Measured properties

Measurements on Pr (polycrystal, α, for Zn, 876 to 1040 K) yield an activation energy of diffusion of 103.8 kJ/mol.